$E_g$(Mg₂SnS₄) = 2.05 eV. Consider Cu₂HgSnSe₄, which has a band gap of about 0.17 eV. PtSn has no band gap: it is a metal. How wide is the band gap in K₂CdSnS₄? It's 2.2 eV.